Laboratory data

## K2FeCl5(H2O) (at 589 nm, erythrosiderite, middle principal value)
Experimental results
refractive index: 1.75

## Sb2O3 (film, at 546 nm, evaporated film)
Experimental results
refractive index: 2.04

## Pt (film, at 999 nm)
Experimental results
refractive index: 3.419

## FeSiO3 (at 589 nm, clinoferrosilite, middle principal value)
Experimental results
refractive index: 1.767

## CuGaSe2 (at 2480 nm)
Experimental results
refractive index: 2.74

## CdSe (wavelength region 1-8 um)
Experimental results
refractive index: 2.45

## Na2S2O3(H2O)5 (P21/c, at 589 nm, least principal value)
Experimental results
refractive index: 1.4886

## KMg3(OH)2Si3AlO10 (at 589 nm, phlogopite, middle principal value)
Experimental results
refractive index: 1.588

## TiO2 (Pbca, at 579 nm, brookite, least principal value, 298 K)
Experimental results
refractive index: 2.59

## SiO2 (amorphous, film, at 600 nm, 188.9 nm film grown on Si, Sellmeier fit)
Experimental results
refractive index: 1.464

## LiNbO3 (at 589 nm, in the basal plane)
Experimental results
refractive index: 2.3007

## CdS (at 589 nm, hexagonal (6mm), in the basal plane)
Experimental results
refractive index: 2.501

## Mg2Si2O6 (at 589 nm, enstatite (orthopyroxene), pure end-member, least principal value)
Experimental results
refractive index: 1.65

## Fe(SO4)(OH)(H2O)2 (at 589 nm, butlerite, artificial, greatest principal value)
Experimental results
refractive index: 1.749

## Y2.91Pb0.09Fe5O12 (film, epitaxial on GGG)
Experimental results
refractive index: 2.2236

## TlBr (Pm-3m, at 578 nm, CsCl type)
Experimental results
refractive index: 2.424